Reported measurements

According to lab measurements, Tl (293 to 373 K) has a heat capacity of 28.2 J/(mol K). According to lab measurements, AgSCN (298 K) has a heat capacity of 63 J/(mol K). In the laboratory, S (α, 300 K) shows a heat capacity of 22.6 J/(mol K). According to lab measurements, PbO (mean over 0-100 C, 273 to 373 K) has a heat capacity of 49.2 J/(mol K). According to lab measurements, Ni (Fm-3m, fcc, 293 K) has a heat capacity of 25.9 J/(mol K). According to lab measurements, NH4Br (solid, 298 K) has a heat capacity of 96.23 J/(mol K). In the laboratory, C (diamond, 298 K) shows a heat capacity of 6.06 J/(mol K). In the laboratory, SiO2 (α quartz, 298 K) shows a heat capacity of 44.43 J/(mol K).